Reported measurements

Experiment gives IrP2 (6.9e+18 carriers per cm³, arsenopyrite, p-type, non-oriented crystal, 298 K) a Seebeck coefficient of 250 μV/K.
Experiment gives Pb0.98K0.02Te0.70Se0.25S0.05 (4.3e+19 carriers per cm³, p-type, 298 K) a Seebeck coefficient of 51.401 μV/K.
Experiments find that Ce (1000 K) has a Seebeck coefficient of -4.8 μV/K.
Experiments find that La2.22Ca0.775Te4 (polycrystal, 6.7e+20 carriers per cm³, 298 K) has a Seebeck coefficient of -61.3 μV/K.
Experiment gives Pb0.98Na0.02Te (1.2e+20 carriers per cm³, p-type, 298 K) a Seebeck coefficient of 74 μV/K.
Experiments find that W has a Seebeck coefficient of 1.5 μV/K.
Experiments find that Pt (Fm-3m, fcc, 273 K) has a Seebeck coefficient of -4.3 μV/K.
Experiments find that IrP2 (6.9e+18 carriers per cm³, 300 K) has a Seebeck coefficient of 250 μV/K.
Experiments find that GaN (film, 2e+18 carriers per cm³, n-type, Si-doped, in the basal plane, 300 K) has a Seebeck coefficient of -90 μV/K.
Experiments find that Sb2Te3 (film, 7.7e+19 carriers per cm³, p-type, stoichiometric polycrystalline thin film, 298 K) has a Seebeck coefficient of 90 μV/K.
Experiments find that Al (373 K) has a Seebeck coefficient of -2.1 μV/K.
Experiments find that TiSe2 (P-3m1, 1e+20 carriers per cm³, C6 (CdI2 type), p-type, semimetal, in the basal plane, 298 K) has a Seebeck coefficient of 20 μV/K.